Researchers measured LiH (Wannier-Mott exciton) and found that its exciton binding energy is 42 meV. When GaN (P63mc, film, wurtzite, A exciton, from n=1 to n=2 separation, 3.5 K) is measured, the exciton binding energy is 24.9 meV. Researchers measured Mg0.36Zn0.64O (film, C exciton; reported independent of Mg content up to x = 0.36, 298 K) and found that its exciton binding energy is 50.5 meV. Researchers measured CdTe (bulk, exciton Rydberg) and found that its exciton binding energy is 10.5 meV. Researchers measured Cu2O (yellow exciton series) and found that its exciton binding energy is 96.8 meV. Researchers measured SiC (cubic) and found that its exciton binding energy is 27 meV. When TlCl (Pm-3m, CsCl structure, direct X6+ x X6- exciton, 1s, psi_0 state, 4.2 K) is measured, the exciton binding energy is 16.6 meV. Researchers measured ZnSe (1S, strained layers, 1.8 K) and found that its exciton binding energy is 20.8 meV. When ZnO (film, epitaxial film) is measured, the exciton binding energy is 60 meV. When CdS is measured, the exciton binding energy is 30 meV. When ZnO (point group C6v) is measured, the exciton binding energy is 60.8 meV. When HgI2 is measured, the exciton binding energy is 34 meV.